Laboratory data

| composition | Debye temperature [K], measured |
|---|---|
| KCl (limit T to 0 K, calorimetric) | 235 |
| Ga (calorimetric, 0 K) | 317 |
| Nb0.062Mo0.251Re0.202Ru0.374Rh0.110 (hcp) | 393 |
| Cu (from specific heat between 1/3 and 2/3 of theta, calorimetric) | 310 |
| Dy (limiting value at 0 K; ultrasonic or calorimetric, not stated which) | 179 |
| TaB2 (low temperature, acoustic modes only convention, calorimetric) | 452 |
| NaF (from low-temperature T^3 dependence, calorimetric) | 492 |
| Tl (fitted to heat capacity curve, calorimetric) | 96 |